Q: What heat capacity has been measured for AgCl (Fm-3m)?
A: 50.8 J/(mol K).

Task: give the experimental result for Be3Al2Si6O18 (beryl, mean over range, semi-transparent, 285 to 373 K).
Answer: heat capacity 478.2 J/(mol K)

Q: What heat capacity has been measured for W (293 K)?
A: 25.2 J/(mol K).

Task: give the experimental result for InS.
Answer: heat capacity 49.5 J/(mol K)